## Al2O3 (ceramic, 99.5% alumina)
Lab-measured results
thermal conductivity: 36.78 W/(m K)

## Al2O3 (typical value, 873.2 K)
Lab-measured results
thermal conductivity: 9.2 W/(m K)